Laboratory data

composition, source, unit cell
"Tl2SnCl6 (Fm-3m, K2PtCl6 type (J1_1))", experimental, a = 9.99 Å
"MoSi2 (film, hexagonal h-MoSi2, crystallites in vacuum-annealed Mo-Zr-Si-B coating)", experimental, "a = 4.6 Å, c = 6.55 Å"
"HoFe2B2 (I4/mmm, ThCr2Si2 type, 298 K)", experimental, "a = 3.527 Å, c = 9.425 Å"
Be2Zr (hexagonal), experimental, "a = 3.82 Å, c = 3.24 Å"
"Mg(UO2)2(AsO4)2(H2O)8 (P4/n, meta-novacekite)", experimental, "a = 7.16 Å, c = 8.58 Å"
YBa2Cu3O7 (orthorhombic), experimental, "a = 3.82 Å, b = 3.88 Å, c = 11.77 Å"
GdB2C2 (tetragonal), experimental, "a = 3.792 Å, c = 3.64 Å"
"EuGa4 (I4/mmm, BaAl4 type)", experimental, "a = 4.42 Å, c = 10.75 Å"
Co3Sn2S2 (rhombohedral), experimental, a = 5.368 Å
AuCN, experimental, "a = 3.41 Å, c = 5.1 Å"
LaGa0.43Sn0.39Sb2 (LaSn0.75Sb2 type), experimental, "a = 4.373 Å, b = 23.029 Å, c = 4.42 Å"
PbAl2S4 (orthorhombic), experimental, "a = 10.18 Å, b = 10.3 Å, c = 6.048 Å"
"Ag2Al (P63/mmc, γ, A3)", experimental, "a = 2.878 Å, c = 4.622 Å"
YNi12B6 (298 K), experimental, "b = 7.375 Å, c = 11.003 Å"
CrRbHP3O10, experimental, "a = 11.687 Å, b = 4.943 Å, c = 8.798 Å"
La8Cu7O19, experimental, c = 34.684 Å
"Hf46Rh54 (CsCl type, tetragonally distorted)", experimental, "a = 3.268 Å, c = 3.15 Å"
"FeAl2O4 (Fd-3m, spinel)", experimental, a = 8.152 Å
XeF3SbF6, experimental, "a = 5.394 Å, b = 15.559 Å, c = 8.782 Å"
"Sb2O3 (senarmontite, arsenic trioxide type)", experimental, a = 11.152 Å
SnBr4 (monoclinic), experimental, "a = 10.371 Å, b = 7.006 Å, c = 10.47 Å"
Bi2Te3 (trigonal), experimental, a = 4.38 Å
NbSn2 (orthorhombic), experimental, a = 5.645 Å
Mg2VO4 (spinel), experimental, a = 8.403 Å
Li2CoGeS4 (orthorhombic), experimental, "a = 6.193 Å, b = 6.521 Å, c = 7.836 Å"
"KNbO3 (Pm-3m, perovskite)", experimental, a = 4.01 Å
LiGeGaO4 (spinel), experimental, a = 8.16 Å
"Cu0.545Pd0.455 (fcc, disordered)", experimental, a = 3.752 Å
"BeO (P63mc, wurtzite)", experimental, "a = 2.695 Å, c = 4.39 Å"
"NH4MnCl3 (Pm-3m, cubic perovskite)", experimental, a = 5.042 Å
"NaF (fcc, extrapolated from room temperature to static limit, zero-point motion removed, 0 K)", experimental, a = 4.58 Å
"Eu2Ge2Se5 (powder, monoclinic)", experimental, "a = 8.421 Å, b = 12.235 Å, c = 9.127 Å"